Fe (γ, intragranular, for C) by measurement -> activation energy of diffusion 133.89 kJ/mol
CeO2 (for O, 1123 to 1603 K) by measurement -> activation energy of diffusion 305.97 kJ/mol
Cd (for Cd) by measurement -> activation energy of diffusion 76.2 kJ/mol
Fe0.952Ge0.048 (polycrystal, for Fe, 1173 to 1473 K) by measurement -> activation energy of diffusion 242.8 kJ/mol
Be (polycrystal, for Fe, 973 to 1349 K) by measurement -> activation energy of diffusion 216.9 kJ/mol
U (gamma, for Ni, 1059 to 1312 K) by measurement -> activation energy of diffusion 65.7 kJ/mol
Cu (for Ga) by measurement -> activation energy of diffusion 192.1 kJ/mol
Au0.854Cu0.146 (interdiffusion, for Cu, 659 to 827 K) by measurement -> activation energy of diffusion 143.7 kJ/mol
Fe0.953Si0.047 (polycrystal, for Fe, 1073 to 1573 K) by measurement -> activation energy of diffusion 232.4 kJ/mol
Al (for Si, 617 to 904 K) by measurement -> activation energy of diffusion 123.9 kJ/mol
Mg (impurity diffusion, for Zn, 648 to 848 K) by measurement -> activation energy of diffusion 109.8 kJ/mol
Nb (for Cr, 1220 to 1766 K) by measurement -> activation energy of diffusion 337.41 kJ/mol
Nb0.707Mo0.293 (for Nb, 1973 to 2373 K) by measurement -> activation energy of diffusion 439.6 kJ/mol
Fe0.85Mn0.15 (γ, chemical interdiffusion coefficient, for Mn, 1283 to 1523 K) by measurement -> activation energy of diffusion 305.2 kJ/mol
Ag (for Ni, 1021 to 1224 K) by measurement -> activation energy of diffusion 229 kJ/mol
LaNi5H6.5 (β, for H, 331 to 375 K) by measurement -> activation energy of diffusion 40 kJ/mol